Trinickel phosphide (Ni3P) has a forbidden gap of 0 eV. It is a metal.

PrOs4P12 is a metal, with no forbidden gap.